Laboratory data

- Ni (for Ni, 0 K): hyperfine field (experimental) 74.8 kOe
- Fe0.52Rh0.48 (Pm-3m, CsCl type, Fe on Fe sites (FeI), for Fe): hyperfine field (experimental) 277 kOe
- Fe3O4 (magnetite, tetrahedral and octahedral Fe3+, for Fe, 77 K): hyperfine field (experimental) 503 kOe
- YFe2 (amorphous, average over Fe sites, for Fe, 5 K): hyperfine field (experimental) 233 kOe
- Fe(OH)2 (P-3m1, CdI2 type, for Fe, 4.2 K): hyperfine field (experimental) 200 kOe
- MnBi (for Mn, 77 K): hyperfine field (experimental) 222.1 kOe
- GdNi5 (for Gd, 1.15 K): hyperfine field (experimental) 252 kOe
- MnF2 (approximate, from zero-field frequency extrapolated to 0 K, for Mn): hyperfine field (experimental) 650 kOe
- Gd2Cl3 (for Gd, 4.2 K): hyperfine field (experimental) 258 kOe
- Nd2Fe17N2.6 (18h site average, for Fe, 85 K): hyperfine field (experimental) 330 kOe
- Fe2B (saturation (low-temperature) value, for Fe): hyperfine field (experimental) 250 kOe
- Th2Fe17 (9d site average, for Fe, 85 K): hyperfine field (experimental) 261 kOe
- (Fe0.89Rh0.11)2O3 (R-3c, corundum, for Fe, 82 K): hyperfine field (experimental) 530 kOe
- Fe0.918C0.082 (martensite, Fe next-nearest neighbour to octahedral C, for Fe, 80 K): hyperfine field (experimental) 331 kOe
- Ni0.53Fe2.43O4 (spinel, octahedral Fe3+ sextet, for Fe, 87 K): hyperfine field (experimental) 549 kOe
- NpAl3 (Pm-3m, powder, AuCu3 type, for Np, 4.2 K): hyperfine field (experimental) 2630 kOe
- Au4V (for Au, 4.2 K): hyperfine field (experimental) 230 kOe
- NiMnSb (for Sb): hyperfine field (experimental) 290 kOe
- Fe3Si (Fm-3m, D0_3 (AlFe3 type), B/D site, for Fe, 1.4 K): hyperfine field (experimental) 218 kOe
- FeTiNdO5 (4f site, for Fe, 0 K): hyperfine field (experimental) 468 kOe
- Fe3O4 (Fe2+ (II) site, for Fe, 85 K): hyperfine field (experimental) 470 kOe
- Fe (field opposite to magnetisation, for Fe, 0 K): hyperfine field (experimental) 342 kOe
- YFe2 (for Fe): hyperfine field (experimental) 163 kOe
- GdPd2Si2 (for Gd, 4.1 K): hyperfine field (experimental) 266 kOe